{"formula": "Sn (white, 400 K)", "source": "experimental", "linear thermal expansion coefficient [10⁻⁶/K]": 25}
{"formula": "CdS (P63mc, wurtzite, in the basal plane, 300 K)", "source": "experimental", "linear thermal expansion coefficient [10⁻⁶/K]": 4}
{"formula": "Mn (γ, 300 K)", "source": "experimental", "linear thermal expansion coefficient [10⁻⁶/K]": 15.1}
{"formula": "LaCr0.9Co0.1O3 (513 to 1273 K)", "source": "experimental", "linear thermal expansion coefficient [10⁻⁶/K]": 13.1}
{"formula": "Al2O3 (ceramic, nominally 99.5% pure, 298 to 473 K)", "source": "experimental", "linear thermal expansion coefficient [10⁻⁶/K]": 6}
{"formula": "Fe (commercially pure iron, 293 to 373 K)", "source": "experimental", "linear thermal expansion coefficient [10⁻⁶/K]": 12.5}
{"formula": "Bi (298 K)", "source": "experimental", "linear thermal expansion coefficient [10⁻⁶/K]": 13.4}
{"formula": "Al2O3 (ruby, Cr-doped laser crystal)", "source": "experimental", "linear thermal expansion coefficient [10⁻⁶/K]": 5.8}
{"formula": "Si3N4 (below 500 C)", "source": "experimental", "linear thermal expansion coefficient [10⁻⁶/K]": 2.5}
{"formula": "ZrO2 (temperature range)", "source": "experimental", "linear thermal expansion coefficient [10⁻⁶/K]": 7.6}
{"formula": "SiC (β, 500 K)", "source": "experimental", "linear thermal expansion coefficient [10⁻⁶/K]": 3.92}
{"formula": "Ta (mean, mostly over 0-100 C)", "source": "experimental", "linear thermal expansion coefficient [10⁻⁶/K]": 6.58}
{"formula": "SmBaCo2O5 (layered perovskite, oxygen content 5+delta)", "source": "experimental", "linear thermal expansion coefficient [10⁻⁶/K]": 21.2}
{"formula": "Ir (Fm-3m, fcc, 773 K)", "source": "experimental", "linear thermal expansion coefficient [10⁻⁶/K]": 7.2}
{"formula": "SrY2O4 (Pnma, ceramic, CaFe2O4 type, orthorhombic, 300 to 1773 K)", "source": "experimental", "linear thermal expansion coefficient [10⁻⁶/K]": 10.7}
{"formula": "SmS (100 K)", "source": "experimental", "linear thermal expansion coefficient [10⁻⁶/K]": 7.2}
{"formula": "SiO2 (amorphous, fused silica, 373 K)", "source": "experimental", "linear thermal expansion coefficient [10⁻⁶/K]": 0.51}
{"formula": "Al2SiO5 (kyanite, mean from 25 C to 600 or 800 C (source inconsistent), along b)", "source": "experimental", "linear thermal expansion coefficient [10⁻⁶/K]": 6.52}
{"formula": "La2NiO4 (mean value, 348 to 1173 K)", "source": "experimental", "linear thermal expansion coefficient [10⁻⁶/K]": 13.8}
{"formula": "AlSb (cubic, 300 K)", "source": "experimental", "linear thermal expansion coefficient [10⁻⁶/K]": 4.4}
{"formula": "Sr0.7Ce0.3Mn0.9Cr0.1O3 (ceramic, apparent average in air, oxygen-nonstoichiometric, 950 to 1370 K)", "source": "experimental", "linear thermal expansion coefficient [10⁻⁶/K]": 15.1}
{"formula": "Ca5(PO4)3F (P63/m, apatite, along [10-10])", "source": "experimental", "linear thermal expansion coefficient [10⁻⁶/K]": 9.4}
{"formula": "Al2O3", "source": "experimental", "linear thermal expansion coefficient [10⁻⁶/K]": 6.57}
{"formula": "Ag (100 K)", "source": "experimental", "linear thermal expansion coefficient [10⁻⁶/K]": 14.4}